Values from experiment

compound, source, activation energy of ionic conduction [kJ/mol]
"NaCl (intrinsic, high-temperature region, for Na, 833 to 1073 K)", lab-measured, 173
"Ce0.9Sr0.1O1.9 (fluorite, for O)", lab-measured, 77
"(CeO2)0.95(CaO)0.05 (for O, 773 to 973 K)", lab-measured, 80
(ZrO2)0.9(Sc2O3)0.1 (for O), lab-measured, 62
"LiAl11O17 (P63/mmc, beta alumina, low-temperature region, from Arrhenius fit of conductivity times T, for Li, 173 to 453 K)", lab-measured, 18
"Li9P3S9O3 (Li10GeP2S12 type, for Li)", lab-measured, 30
Li3.4Si0.4P0.6S4 (for Li), lab-measured, 27.6
"La0.9Sr0.1Al0.9Mg0.1O3 (ceramic, perovskite, partial ionic conductivity, in air, acceptor-doped, oxygen-deficient O(3-delta), for O, 1073 K)", lab-measured, 87
"Li0.8Sc0.9Ta0.1O2 (ceramic, total conductivity, bulk plus grain boundary, for Li)", lab-measured, 57
"(ZrO2)0.897(Sc2O3)0.103 (ceramic, cubic, for O)", lab-measured, 57
"Na5YSi4O12 (N5, for Na)", lab-measured, 25
"Li9P3S9O3 (LGPS type, for Li)", lab-measured, 30